## Cr0.68Ti0.19Al0.13N (film)
Measured results
nanoindentation hardness: 32 GPa

## Bi0.9Gd0.1FeO3 (film, pseudo-cubic, polycrystalline film, averaged over 60-90 nm depth)
Measured results
nanoindentation hardness: 8.3 GPa

## ZrO2 (film, tetragonal, sol-gel coating fired at 500 C, 6.5 mN load, strained tetragonal phase tentatively identified)
Measured results
nanoindentation hardness: 10.3 GPa

## Cr0.415Al0.585N (Fm-3m, film, B1 cubic, sputtered nanostructured film)
Measured results
nanoindentation hardness: 36.3 GPa

## In2O3 (amorphous, film, as-sputtered on glass, 30 nm indentation depth, 298 K)
Measured results
nanoindentation hardness: 6.06 GPa

## SiC (F-43m, film, 3C, epitaxial on Si(100), at 50 nm indentation depth, 298 K)
Measured results
nanoindentation hardness: 24.5 GPa

## C (amorphous, film, diamond-like carbon, sputtered at 500 C, 100 W, on Al)
Measured results
nanoindentation hardness: 15.1 GPa

## Al2O3 (film, crystalline film, approximate literature value)
Measured results
nanoindentation hardness: 20 GPa